| formula | standard entropy [cal/(mol K)], experimental |
|---|---|
| TiN (nonstoichiometric compound, 298 K) | 7.2 |
| PbI2 (CdI2 type, 298 K) | 42 |
| NaTe3 (298 K) | 35 |
| Au (298 K) | 11 |
| Ce | 17 |
| SiO2 (α-cristobalite, 298 K) | 10 |
| SrF2 (Fm-3m, CaF2 type, 298 K) | 20 |
| AlP (298 K) | 11 |
| Na2SO4 (β, 298 K) | 36 |
| TiO2 (P42/mnm, rutile, 298 K) | 12 |
| Fe3C (α-cementite, 298 K) | 25 |
| Mn2O3 (nonstoichiometric compound, 298 K) | 26 |
| MgBr2 (CdI2 type, 298 K) | 28 |
| CaSO4(H2O)2 (C2/c, gypsum, 298.15 K) | 46 |
| NiCO3 (298 K) | 20 |
| Ca(NO3)2(H2O)2 (298 K) | 64 |
| KH2AsO4 (298 K) | 37 |
| ZrC (nonstoichiometric compound, 298 K) | 8.5 |
| AuF3 (298 K) | 27 |
| Co9S8 (298 K) | 110 |
| LaAl2 (298 K) | 24 |
| Zr (298 K) | 9.5 |
| NiTe (298 K) | 19 |
| P4S3 (298 K) | 48 |
| TaC (298 K) | 10 |
| Ag2SO4 (II, 298 K) | 48 |
| Pb (298 K) | 16 |
| Ta (298 K) | 9.9 |
| KPO3 (298 K) | 26 |
| SiO2 (α-cristobalite, 298 K) | 10 |
| Cu2O (cuprite, 298 K) | 22 |
| Fe0.947O (wuestite, 298 K) | 14 |